## In (clean surface in vacuum)
Experimental results
work function: 4.2 eV

## Ge
Experimental results
work function: 5.15 eV

## Ge
Experimental results
work function: 4.7 eV

## Pb (Fm-3m, fcc)
Experimental results
work function: 3.83 eV

## Ba (Im-3m, bcc)
Experimental results
work function: 2.52 eV

## Pt
Experimental results
work function: 5.55 eV

## Rb (polycrystal)
Experimental results
work function: 2.261 eV

## In2O3
Experimental results
work function: 4.3 eV

## Fe (β, flagged relatively uncertain)
Experimental results
work function: 4.62 eV

## Si ((111) face, p-type 1 ohm cm, 7x7 reconstructed, 298 K)
Experimental results
work function: 5.05 eV

## CrB2 (298 K)
Experimental results
work function: 3.2 eV

## Pt
Experimental results
work function: 5.29 eV

## Hf (thermionic)
Experimental results
work function: 3.6 eV

## Ag ((100) face, fcc)
Experimental results
work function: 4.64 eV

## Co (approximate value)
Experimental results
work function: 4.8 eV

## Ca (photocathode, photoelectric threshold)
Experimental results
work function: 2.9 eV

## Ge
Experimental results
work function: 4.62 eV

## W ((113) face)
Experimental results
work function: 4.55 eV

## ZnO ((0001) face, field evaporated surface)
Experimental results
work function: 3.15 eV

## Te (approximate value)
Experimental results
work function: 4.8 eV

## Sr (mean of literature values, surface cleanliness less certain)
Experimental results
work function: 2.74 eV

## Pb
Experimental results
work function: 4.03 eV

## Mn (approximate, surface state affects value)
Experimental results
work function: 3.95 eV

## ZrC (apparent (Richardson) work function, fused sample)
Experimental results
work function: 4 eV